Measured properties

Q: What unit cell has been measured for SrCl2 (cubic)?
A: a = 6.99 Å.

Q: What unit cell has been measured for FeS2 (orthorhombic)?
A: a = 4.45 Å, b = 5.42 Å, c = 3.39 Å.

Q: What unit cell has been measured for YCaAl3O7 (P-421m, powder, gehlenite type)?
A: a = 7.69 Å, c = 5.04 Å.

Q: What unit cell has been measured for KAlSi2O6 (I41/a, leucite)?
A: a = 13.04 Å, c = 13.85 Å.

Task: give the experimental result for Ga2Se3 (cubic).
Answer: unit cell a = 5.42 Å

Q: What unit cell has been measured for HfRe2 (P63/mmc, C14)?
A: a = 5.24 Å, c = 8.58 Å.

Q: What unit cell has been measured for K2PtCl6 (Fm-3m, K2PtCl6 type)?
A: a = 9.7 Å.

Q: What unit cell has been measured for Cu3AsS4 (enargite)?
A: a = 7.41 Å, b = 6.44 Å, c = 6.15 Å.